| formula | density [g/cm³], lab-measured |
|---|---|
| Cu2As2O7 (monoclinic) | 4.7 |
| KAlSi3O8 (C2/m, orthoclase, natural gem with ilmenite and hematite exsolutions) | 2.6 |
| Pt (hard platinum) | 21 |
| LiCl (specific gravity, 298 K) | 2.1 |